| composition | defect level below the conduction band [eV], experimental |
|---|---|
| Si (-/0 transition, 3 MeV proton irradiated, 500 K anneal, for divacancy) | 0.4 |
| Ge (double donor, negative-U 0/++ occupancy level E(2,0), per electron, for oxygen-related thermal donor TD-3) | 0.15 |
| Si (deeper gold level, approximate, for Au) | 0.55 |
| GaAs (deep acceptor, for Cr) | 0.8 |
| Ge (donor, low concentration, for Fe) | 0.27 |
| Si (-/0 transition, for divacancy) | 0.39 |
| CaF2 (divalent rare-earth ion, photoionization threshold, for Dy, 300 K) | 1.8 |
| Si (donor, for oxygen donor) | 0.07 |